Laboratory data

[measured] Al (for H, 743 to 863 K): activation energy of diffusion = 11 kcal/mol
[measured] Fe0.943Al0.057 (polycrystal, for Fe, 1123 to 1458 K): activation energy of diffusion = 59 kcal/mol
[measured] Co0.452Ga0.548 (polycrystal, for Co): activation energy of diffusion = 67 kcal/mol
[measured] TiN (Fm-3m, polycrystal, rock-salt, chemical diffusion, for N, 1473 to 1723 K): activation energy of diffusion = 67 kcal/mol
[measured] Pb (for Pb, 480 to 596 K): activation energy of diffusion = 26 kcal/mol
[measured] Fe0.947V0.053 (polycrystal, for Fe, 1173 to 1466 K): activation energy of diffusion = 57 kcal/mol
[measured] Ni (chemical diffusion, below 1 at% Si, for Si, 1393 to 1573 K): activation energy of diffusion = 62 kcal/mol
[measured] Ti (polycrystal, β, high-energy term of two-exponential fit, for Mn, 1203 to 1923 K): activation energy of diffusion = 64 kcal/mol